Values from experiment

[measured] SnSb2Te4 (hR7): unit cell = a = 4.31 Å, c = 41.7 Å
[measured] GaSe (hexagonal, c = 15.89 polytype): unit cell = a = 3.73 Å, c = 15.89 Å